Band gap
- CdGeP₂: 1.8 eV
- Pb₃P₂S₈: 2.4 eV